By experiment, one obtains for CaF2 (Pnma, α-PbCl2 type, high-pressure phase, extrapolated to zero pressure) a bulk modulus of 74 GPa.
Measurements on RbCl (from single-crystal elastic constants, 298 K) yield a bulk modulus of 16.2 GPa.
By experiment, one obtains for Be (300 K) a bulk modulus of 120.4 GPa.
Measurements on TiO2 (P42/mnm, rutile, K' fixed at 7) yield a bulk modulus of 216 GPa.
Measurements on Ho yield a bulk modulus of 39.6 GPa.
Measurements on RbF (Fm-3m, rock salt, from stiffness constants) yield a bulk modulus of 27.33 GPa.
By experiment, one obtains for C (Fd-3m, diamond) a bulk modulus of 450 GPa.
Measurements on Zn (hcp) yield a bulk modulus of 72 GPa.
Measurements on Al (700 K) yield a bulk modulus of 63.26 GPa.
By experiment, one obtains for Li (cubic, from single-crystal elastic constants, 155 K) a bulk modulus of 12.5 GPa.
Measurements on Al2O3 (R-3c, α (corundum), third-order Birch-Murnaghan fit, K' = 0.9) yield a bulk modulus of 239 GPa.
Measurements on Mg0.95Si0.95Al0.1O3 (perovskite, K' fixed at 4, extrapolated from 29-57 GPa data) yield a bulk modulus of 267 GPa.